Task: give the experimental result for Y3Ni13B2 (P6/mmm, 298 K).
Answer: unit cell c = 10.914 Å

Q: What unit cell has been measured for Bi9PbCrTi7O30?
A: a = 5.424 Å, b = 5.432 Å, c = 41.044 Å.

Task: give the experimental result for FePt (P4/mmm, film, L1_0, ordered fct cell).
Answer: unit cell a = 3.85 Å, c = 3.71 Å

Q: What unit cell has been measured for CaAl2Si2O8 (anorthite, natural crystal, 97.6 wt% anorthite, 298 K)?
A: a = 8.178 Å, b = 12.871 Å, c = 14.157 Å.

Task: give the experimental result for Al4.053Fe0.429Si1.517O9.759 (mullite, formula from wt% analysis).
Answer: unit cell a = 7.574 Å, b = 7.726 Å, c = 2.9 Å

Task: give the experimental result for Ti0.9Zr0.1Mn1.6V0.4 (Laves phase).
Answer: unit cell a = 4.88 Å, c = 8.015 Å

Task: give the experimental result for U (alpha, A20).
Answer: unit cell a = 2.86 Å, b = 5.877 Å, c = 4.955 Å

Q: What unit cell has been measured for ThBi2 (P4/nmm, Fe2As type)?
A: c = 9.3 Å.

Q: What unit cell has been measured for Cu4O(SeO3)3 (form II)?
A: a = 7.992 Å, b = 8.141 Å, c = 8.391 Å.

Task: give the experimental result for Y2Si2O7 (γ (D)).
Answer: unit cell a = 4.663 Å, b = 10.784 Å, c = 5.536 Å

Q: What unit cell has been measured for CeCo3B2 (P6/mmm, 298 K)?
A: a = 5.061 Å.

Task: give the experimental result for Na4Fe3(PO4)2P2O7 (orthorhombic).
Answer: unit cell a = 18.105 Å, b = 6.535 Å, c = 10.644 Å

Q: What unit cell has been measured for Cu3P (hexagonal)?
A: a = 6.95 Å, c = 7.12 Å.

Task: give the experimental result for K2SiF6 (P63mc, demartinite).
Answer: unit cell a = 5.646 Å, c = 9.232 Å

Task: give the experimental result for CeNi2Ge2 (I4/mmm, ThCr2Si2 type).
Answer: unit cell a = 4.15 Å, c = 9.854 Å

Task: give the experimental result for Fe2O3 (maghemite (γ), defective inverse spinel).
Answer: unit cell a = 8.337 Å